formula	unit cell (measured)
Pa (tetragonal, 298 K)	a = 3.92 Å, c = 3.24 Å
Na2B4O5(OH)4(H2O)8 (borax, 145 K)	a = 11.884 Å, b = 10.603 Å, c = 12.211 Å
CsNi0.75Cd0.25F3 (P63/mmc, 10L hexagonal perovskite, high-temperature form)	a = 6.238 Å, c = 25.362 Å
Mg2Th (P63/mmc, C36, form stable at and below 700 C)	a = 6.086 Å, c = 19.64 Å